Experimental results

Measurements on Fe(OH)2 (hexagonal, 298 K) yield a standard entropy of 88 J/(mol K).

By experiment, one obtains for Al2SiO5 (andalusite, 298.15 K) a standard entropy of 93 J/(mol K).

Measurements on Si (298 K) yield a standard entropy of 19 J/(mol K).

Measurements on PtS (298 K) yield a standard entropy of 55 J/(mol K).

Measurements on Dy (298.15 K) yield a standard entropy of 75 J/(mol K).

Measurements on CaI2 (hexagonal, 298 K) yield a standard entropy of 145 J/(mol K).

By experiment, one obtains for TaSi2 (298 K) a standard entropy of 75 J/(mol K).

Measurements on B2O3 (298 K) yield a standard entropy of 54 J/(mol K).

By experiment, one obtains for UO2Cl2 (orthorhombic, 298 K) a standard entropy of 151 J/(mol K).

Measurements on NaClO4 (orthorhombic, 298 K) yield a standard entropy of 144 J/(mol K).

By experiment, one obtains for Ca2SiO4 (β, 298 K) a standard entropy of 128 J/(mol K).

By experiment, one obtains for Fe2O3 (R-3c, hematite, 298 K) a standard entropy of 90 J/(mol K).